Measured properties

| formula | unit cell, measured |
|---|---|
| ZrC0.63 (Fm-3m, B1 (NaCl)) | a = 4.694 Å |
| GaPt2 (β, Ge3Rh5 type) | a = 10.86 Å, b = 5.484 Å, c = 3.95 Å |
| FeH0.7 (ε (hcp), quenched, hydrogenated at 6.7 GPa, 80 K) | a = 2.686 Å, c = 4.38 Å |
| BaWO4 (tetragonal) | a = 5.614 Å, c = 12.715 Å |
| Ni2GeO4 (cubic) | a = 8.216 Å |
| HgBa2Ca2Cu3O8 (tetragonal) | a = 3.86 Å |
| FeSiO3 (orthoferrosilite, enstatite type) | a = 9.08 Å, b = 18.431 Å, c = 5.238 Å |
| Bi2ZnB2O7 (orthorhombic) | a = 10.827 Å, b = 11.033 Å, c = 4.885 Å |
| VO (cubic) | a = 4.062 Å |
| Dy (P63/mmc, hcp, 298 K) | a = 3.59 Å, c = 5.65 Å |
| Zn3Pb3TeP2O14 (trigonal) | c = 5.191 Å |
| AuMn (tetragonally distorted CsCl type) | a = 3.28 Å, c = 3.14 Å |